Measured properties

Task: give the experimental result for Fe(Al2(PO4)2(OH)2(H2O)2)(H2O)3(OH)(H2O)2 (sigloite).
Answer: unit cell a = 5.19 Å, b = 10.419 Å, c = 7.033 Å

Task: give the experimental result for Ni50Mn28Ga22 (polycrystal, 5M martensite, tetragonal, nominal composition, 298 K).
Answer: unit cell a = 5.937 Å, c = 5.572 Å

Q: What unit cell has been measured for Na3P (hexagonal)?
A: a = 4.99 Å, c = 8.815 Å.

Q: What unit cell has been measured for Rb2GaSb2 (orthorhombic)?
A: a = 15.408 Å, b = 10.776 Å, c = 9.302 Å.

Task: give the experimental result for Ba5OH(PO4)3 (P63/m, H5_7 type).
Answer: unit cell a = 10.22 Å, c = 7.68 Å

Task: give the experimental result for Li3TiS3.
Answer: unit cell b = 3.46 Å, c = 9.12 Å

Task: give the experimental result for RhY (Pm-3m, CsCl type, 298 K).
Answer: unit cell a = 3.41 Å

Q: What unit cell has been measured for Ca(NO3)2(H2O)4 (α)?
A: a = 6.279 Å, b = 9.155 Å, c = 14.9 Å.